Measured properties

According to lab measurements, Sr0.5Ba0.5Nb2O6 (at 630 nm, along c) has a refractive index of 2.27.

In the laboratory, CuBr (at 5300 nm, cubic) shows a refractive index of 1.972.

In the laboratory, NaClO3 (cubic 23) shows a refractive index of 1.515.

In the laboratory, CaF2 (polycrystal, at 4300 nm, Irtran 3) shows a refractive index of 1.407.

According to lab measurements, Ca5Si6O16(OH)2(H2O)5 (at 589 nm, clinotobermorite, middle principal value) has a refractive index of 1.58.

In the laboratory, Be4Si2O7(OH)2 (at 589 nm, bertrandite, single tabulated index) shows a refractive index of 1.605.

In the laboratory, U2(UO2)4O6(OH)4(H2O)9 (at 589 nm, ianthinite, middle principal value) shows a refractive index of 1.88.

In the laboratory, SrF2 (at 656.2 nm, 288 K) shows a refractive index of 1.4367.

According to lab measurements, Ge (at 2554 nm, 204 K) has a refractive index of 4.0253.

In the laboratory, SiC (at 632.8 nm) shows a refractive index of 2.632.

According to lab measurements, TeO2 (n_infinity, electronic long-wavelength limit, in the basal plane) has a refractive index of 2.18.

According to lab measurements, NaBePO4 (at 589 nm, beryllonite, least principal value) has a refractive index of 1.553.